Values from experiment

Researchers measured NdTiO3 (perovskite) and found that its Néel temperature is 94 K. Researchers measured La0.72Sr2.28Mn2O7 (powder, n=2 Ruddlesden-Popper) and found that its Néel temperature is 175 K. Researchers measured MnIn0.6Cr1.4S4 and found that its Néel temperature is 17 K. When UNiSn (first-order, with semiconductor to metal transition) is measured, the Néel temperature is 43 K.